Reported measurements

composition	monoclinic angle β (lab-measured) [°]
Th3N4 (β, monoclinic, metastable phase)	90.71